Experimental results

| composition | activation energy of ionic conduction [eV], lab-measured |
|---|---|
| Nd2Zr2O7 (Fd-3m, pyrochlore, for O) | 0.77 |
| TlCl (from fit of sigma times T, 508 to 603 K) | 0.76 |
| H2O (ice, static (dc) conductivity, for H, 213 to 273 K) | 0.7 |
| (ZrO2)0.92(Yb2O3)0.08 (from conductivity in air, for O, 1073 to 1573 K) | 0.74 |